The conduction band of AgAlGeSe₄ lies about 2.02 eV above its valence band.

Take the band gap of EuCdGeS₄ to be about 2.5 eV.